| composition | bond length [Å], lab-measured |
|---|---|
| (NH4)3Tc2Cl8(H2O)2 (metal-metal bond in Tc2Cl8 ion, for Tc-Tc) | 2.13 |
| PaO2 (Fm-3m, fluorite, for Pa-O) | 2.39 |
| La2CuO4 (four short bonds of CuO6 octahedron, for Cu-O) | 1.9 |
| LaN (Fm-3m, NaCl type, for La-N) | 2.63 |
| CrI2 (equatorial, for Cr-I) | 2.74 |
| Mg (P63/mmc, hcp, for Mg-Mg, in the basal plane) | 3.209 |
| La(Fe0.80Al0.20)13 (amorphous, for Fe-Fe) | 2.55 |
| K8Nb7P7O39 (P-1, shortest at K3 site, average structure of modulated phase, for K-O, 293 K) | 2.786 |
| Cs (Im-3m, bcc, for Cs-Cs, 78 K) | 5.254 |
| Tl2GeTe5 (P4/mbm, tetragonal, Tl(2) site, nearest 4 neighbours, for Tl-Te) | 3.38 |
| Co3V2O8 (Cmce, powder, for Co-O) | 2 |
| RaF2 (Fm-3m, fluorite structure, for Ra-F) | 2.76 |
| Sb (for Sb-Sb, 298 K) | 2.9 |
| MnO (for Mn-O) | 2.22 |
| CaCu2Ge2 (I4/mmm, ThCr2Si2 type, for Cu-Ge) | 2.45 |
| Sb2O3 (cubic, for Sb-O) | 2 |
| Mn4B (Fddd, δ, for Mn-B) | 2.19 |
| CdSO4 (β, CrVO4 type, for Cd-O) | 2.23 |
| KCo(Au(CN)2)3 (P312, for K-N) | 2.95 |
| Te(OH)6 (P21/c, monoclinic, shortest, Te(1)-O(2), for Te-O) | 1.905 |
| Tl0.5Pb0.5Sr2CuO5 (P4/mmm, tetragonal 1201, for Sr-O) | 2.613 |
| Sr9Ca(PO4)6Cl2 (P63/m, chlorapatite, Eu2+-doped, Sr(II) site, shortest of six, for Sr-O) | 2.44 |
| Al2O3 (γ, spinel, for Al-O) | 1.78 |
| Pr0.36Ca0.64MnO3 (Pnma, polycrystal, orthorhombic, shortest of three Mn-O distances, for Mn-O) | 1.892 |
| Mg2P2O7 (mean metal-anion distance, for Mg-O) | 2.107 |
| KNaFeSi4O10 (P-1, phenaxite, shortest of several, for K-O) | 2.73 |
| CoAs2 (P21/c, arsenopyrite type, for As-As, 298 K) | 2.45 |
| Ca5Si2O7(CO3)2 (tilleyite, average over silicate tetrahedra, for Si-O) | 1.625 |
| CrOOH (grimaldiite, for Cr-O) | 1.97 |
| Bi3Ti1.5W0.5O9 (Cmc21, powder, Aurivillius, orthorhombic A2_1am, shortest apical bond, mixed Ti/W site, for Ti-O, 298 K) | 1.775 |
| ErBa2Cu3O6.99 (Pmmm, orthorhombic, Cu(2)-O(1), long apical bond, for Cu-O) | 2.295 |
| KAl3Si3O10(OH)2 (muscovite, mean to inner oxygens, for K-O) | 2.872 |